As measured, Al6Si2O13 (mullite, visible) is found to have a birefringence of 0.01. As measured, CuAl6(PO4)4(OH)8(H2O)4 (at 589 nm, turquoise) is found to have a birefringence of 0.04. As measured, SnO2 (P42/mnm, rutile, approximate, over 350-800 nm) is found to have a birefringence of 0.1. As measured, S (at 589 nm, sulphur, gamma minus alpha) is found to have a birefringence of 0.287. As measured, NaPO3(H2O)2 (at 589 nm, triclinic) is found to have a birefringence of 0.009. Zn3(PO4)2(H2O)4 (at 589 nm, hopeite) was studied experimentally, and its birefringence equals 0.008. Ca2Al2Si3O10(OH)2 (at 589 nm, prehnite) was studied experimentally, and its birefringence equals 0.033. As measured, Al(OH)3 (at 589 nm, gibbsite) is found to have a birefringence of 0.022. AlO(OH) (at 589 nm, boehmite, gamma minus alpha) was studied experimentally, and its birefringence equals 0.02. SiO2 (quartz (amethyst)) was studied experimentally, and its birefringence equals 0.009. CaMnSiO4 (Pnma, at 589 nm, glaucochroite, olivine type, slag crystals, slightly off-stoichiometric with minor Mg) was studied experimentally, and its birefringence equals 0.055. As measured, KAlSi3O8 (at 589 nm, orthoclase) is found to have a birefringence of 0.008. SiO2 (at 589 nm, α-cristobalite, approximate value) was studied experimentally, and its birefringence equals 0.003. Al2SiO5 (at 589 nm, sillimanite) was studied experimentally, and its birefringence equals 0.02.